Experiments find that ZrC (ceramic, 773 K) has a thermal conductivity of 31 W/(m K). Experiments find that ZrO2 (ceramic, 1073 K) has a thermal conductivity of 2.3 W/(m K). Experiments find that Y2O3 (ceramic, 0.5-4% porosity, 500 K) has a thermal conductivity of 6.5 W/(m K). Experiment gives H2 (solid, para + 0.5% ortho, 3 K) a thermal conductivity of 150 W/(m K). Experiments find that Zn (P63/mmc, hcp, 293 K) has a thermal conductivity of 109 W/(m K). Experiments find that Cu3Sn has a thermal conductivity of 70.4 W/(m K). Experiments find that C (Fd-3m, diamond, 273 K) has a thermal conductivity of 2302 W/(m K). Experiment gives YCa4O(BO3)3 (along dielectric axis Z, along Z, 293 K) a thermal conductivity of 3.01 W/(m K).